GdNi was studied experimentally, and its Curie temperature equals 66 K. GdFeO3 (perovskite, weak net moment of nearly antiferromagnetic Fe lattice; measured on garnet-perovskite mixture) was studied experimentally, and its Curie temperature equals 678 K. As measured, Dy (bulk, transition from antiferromagnetic spiral to ferromagnetic) is found to have a Curie temperature of 90 K. HoP (Fm-3m, rock salt) was studied experimentally, and its Curie temperature equals 5.5 K. As measured, La0.67Sr0.33MnO3 is found to have a Curie temperature of 354 K. As measured, Gd0.9Dy0.1 is found to have a Curie temperature of 285 K. Sm0.9Dy1.5Y0.6Fe4.1Ga0.9O12 was studied experimentally, and its Curie temperature equals 330 K. As measured, Cs2CuF4 is found to have a Curie temperature of 9.8 K. As measured, FeRhTa0.0833 is found to have a Curie temperature of 773 K. As measured, Gd0.1Er0.9Al2 is found to have a Curie temperature of 33 K. As measured, Cr2Ge2Te6 (two-dimensional, atomically thin layer) is found to have a Curie temperature of 20 K. As measured, Ni2Mn0.75Cu0.25Ga is found to have a Curie temperature of 307 K. Tb(OH)3 was studied experimentally, and its Curie temperature equals 3.7 K. As measured, CeAuGe is found to have a Curie temperature of 11 K. YTiO3 (perovskite) was studied experimentally, and its Curie temperature equals 30 K. As measured, Mn3O4 is found to have a Curie temperature of 42 K. Mn3AlN1.1 (polycrystal) was studied experimentally, and its Curie temperature equals 802 K. As measured, Sm3Fe5O12 (Ia-3d, garnet) is found to have a Curie temperature of 568 K. La0.235Sm0.265Sr0.5CoO3 (rhombohedral perovskite) was studied experimentally, and its Curie temperature equals 214 K. SrRuO3 (orthorhombic perovskite, approximate) was studied experimentally, and its Curie temperature equals 150 K. Ga0.92Mn0.08As (highest value reached, hole-mediated, high hole concentration) was studied experimentally, and its Curie temperature equals 180 K. GdTiO3 was studied experimentally, and its Curie temperature equals 36 K. As measured, SrFe12O19 (M-type hexagonal ferrite) is found to have a Curie temperature of 746 K. As measured, Ni0.70Co0.30 is found to have a Curie temperature of 950 K.